Experimental results

- AuCl3: density (lab-measured) 4.7 g/cm³
- CuAlGeS4 (tetragonal, calculated from lattice parameters): density (lab-measured) 3.4 g/cm³